For CeRh, the bandgap is zero. CeO2 has a 3.2 eV bandgap.